Experimental results

PbTe (n-type, doped with 0.25% Bi, 573 K) | measured | thermal conductivity 1.78 W/(m K)